{"formula": "Pb(Zr0.53Ti0.47)O3 (film, effective thin-film coefficient e31,f, clamped to stainless steel substrate, approximate)", "source": "measured", "piezoelectric coefficient e31 [C/m²]": -4}
{"formula": "ZnO (hexagonal)", "source": "measured", "piezoelectric coefficient e31 [C/m²]": -0.61}
{"formula": "ZnO (film, effective thin-film coefficient e31,f, along c)", "source": "measured", "piezoelectric coefficient e31 [C/m²]": -1}